| composition | diffusion prefactor D0 [cm²/s], measured |
|---|---|
| Tl (polycrystal, α, for Ag, along c, 353 to 523 K) | 0.027 |
| Th (polycrystal, α, for Th) | 395 |
| PbTe (for Pb, 583 to 1093 K) | 0.003 |
| Fe (γ, for P, 1553 to 1623 K) | 28 |
| ZnO (for Zn, 1123 to 1213 K) | 3e-09 |
| InAs (for Te, 873 to 1173 K) | 3.43e-05 |
| Si (intrinsic, chemical source, for As) | 24 |
| KBr (lattice term of two-term fit, dislocation contribution separated, for Br, 673 to 973 K) | 30000 |
| Th (polycrystal, α, for Co, 1238 to 1558 K) | 0.0005 |
| Si (for Al) | 1.4 |
| Cu1.96Se (polycrystal, for Cu, 853 to 1023 K) | 0.0009 |
| Ti (polycrystal, β, second of two listed Arrhenius terms, for P, 1223 to 1873 K) | 5 |